## Er (4d, for Er)
Experimental results
core-level binding energy: 167.6 eV

## Sr (4p3/2, for Sr)
Experimental results
core-level binding energy: 20.2 eV

## K2Ni(CN)4 (2p1/2, for Ni)
Experimental results
core-level binding energy: 872 eV

## Ga2O3 (O 1s, for O)
Experimental results
core-level binding energy: 530.6 eV

## Na2MoO4(H2O)2 (3d3/2, referenced to C 1s = 290.0 eV, for Mo)
Experimental results
core-level binding energy: 241.9 eV

## NaPO3 (2p1/2, for P)
Experimental results
core-level binding energy: 135 eV

## W (4d3/2, for W)
Experimental results
core-level binding energy: 257 eV

## BaMn0.7Cu0.3O3 (Cu 2p3/2, deconvoluted Cu(II) strong-interaction component, nominal composition, for Cu)
Experimental results
core-level binding energy: 933.1 eV